Values from experiment

- TmRh4B4 (complex structure): magnetic order (experimental) antiferromagnetic
- UNi2Al3 (spin density wave, coexists with superconductivity): magnetic order (experimental) antiferromagnetic
- USb0.85Te0.15 (Type IA, triple-k structure): magnetic order (experimental) antiferromagnetic
- Co2MnSi: magnetic order (experimental) ferromagnetic
- EuFe2As2 (I4/mmm, ThCr2Si2 type, A-type order of Eu sublattice, spin-density wave on Fe): magnetic order (experimental) antiferromagnetic
- Fe3Pt (Invar alloy, 75Fe-25Pt, cubic): magnetic order (experimental) ferromagnetic
- Fe (Fm-3m, fcc, precipitates in copper matrix): magnetic order (experimental) antiferromagnetic
- CrPt3 (ordered alloy): magnetic order (experimental) ferrimagnetic
- BiFeO3 (canted, weak ferromagnet): magnetic order (experimental) antiferromagnetic
- Mn1.9Cr0.1Sb (below exchange inversion temperature): magnetic order (experimental) antiferromagnetic
- Fe0.45Mn0.50Al0.05 (Fm-3m, fcc): magnetic order (experimental) antiferromagnetic
- Tb0.37Y2.63Fe5O12 (garnet): magnetic order (experimental) ferrimagnetic
- Mn3CuN (antiperovskite, tetragonal): magnetic order (experimental) ferromagnetic
- CeCoGe3 (tetragonal, non-centrosymmetric): magnetic order (experimental) antiferromagnetic
- Fe3W3N (eta-carbide type): magnetic order (experimental) ferromagnetic
- NiO (stoichiometric, 298 K): magnetic order (experimental) antiferromagnetic